Researchers measured Al2O3 (ceramic, nominal 99.5% Al2O3, specific gravity 3.89, 373 K) and found that its thermal conductivity is 25.9 W/(m K). Researchers measured In (173 K) and found that its thermal conductivity is 92 W/(m K). When W (100 K) is measured, the thermal conductivity is 208 W/(m K). Researchers measured Si3N4 (293 K) and found that its thermal conductivity is 23 W/(m K). Researchers measured Ag (200 K) and found that its thermal conductivity is 430 W/(m K). When Si (polycrystal, dense, fine-grained, typical value, 373 K) is measured, the thermal conductivity is 110 W/(m K). When Al2O3 (sapphire, 77 K) is measured, the thermal conductivity is 960 W/(m K). Researchers measured Mg2SiO4 (ceramic, forsterite) and found that its thermal conductivity is 3.46 W/(m K). Researchers measured MgO (ceramic, bulk density 3.21 g/cm3, 310.9 K) and found that its thermal conductivity is 36.7 W/(m K). When Al (473 K) is measured, the thermal conductivity is 224 W/(m K). When CaO (1000 K) is measured, the thermal conductivity is 10 W/(m K). Researchers measured RbCl (124 K) and found that its thermal conductivity is 7.6 W/(m K).